Values from experiment

Experiment gives Th3Si5 (hexagonal, 298 K) a formation enthalpy of -486.2 kJ/mol.

Experiments find that TiN (Fm-3m, B1, 298 K) has a formation enthalpy of -336.2 kJ/mol.

Experiment gives NiSO4(H2O)6 (α, 298 K) a formation enthalpy of -2682.8 kJ/mol.

Experiments find that BeCl2 (α, 298 K) has a formation enthalpy of -490 kJ/mol.

Experiments find that CuSO4(H2O)5 has a formation enthalpy of -2279.7 kJ/mol.

Experiments find that MgH2 (from standard enthalpy of decomposition to metal and H2) has a formation enthalpy of -76 kJ/mol.

Experiment gives Sn (grey, relative to white Sn, 298 K) a formation enthalpy of -2.09 kJ/mol.

Experiments find that Y2O3 (Ia-3, C-type (bcc), 298.15 K) has a formation enthalpy of -1906 kJ/mol.

Experiments find that Ca3Bi2 has a formation enthalpy of -481 kJ/mol.

Experiments find that CaF2 (298 K) has a formation enthalpy of -1225.2 kJ/mol.

Experiment gives PuBr3 (298 K) a formation enthalpy of -792.6 kJ/mol.

Experiments find that KI (298.15 K) has a formation enthalpy of -329.15 kJ/mol.